As measured, CdSeO4(H2O) is found to have a monoclinic angle β of 120.96 °.
CaAl2O4 (monoclinic) was studied experimentally, and its monoclinic angle β equals 90.3 °.
TcTe2 (monoclinic) was studied experimentally, and its monoclinic angle β equals 101.26 °.
As measured, EuI2 (monoclinic) is found to have a monoclinic angle β of 98 °.